Experimental results

By experiment, one obtains for Ir (Fm-3m, fcc, with bulk modulus 383 GPa, 300 K) a pressure derivative of the bulk modulus of 3.1.

By experiment, one obtains for KI (300 K) a pressure derivative of the bulk modulus of 6.3.

By experiment, one obtains for CdS a pressure derivative of the bulk modulus of 4.3.

By experiment, one obtains for CaSiO3 (perovskite, third-order Birch-Murnaghan fit) a pressure derivative of the bulk modulus of 4.5.